{"formula": "KH2AsO4 (I-42d, tetragonal, 298 K)", "source": "experimental", "piezoelectric coefficient e36 [C/m²]": 0.14}